In2O3 (cubic) by measurement -> melting point 2270 K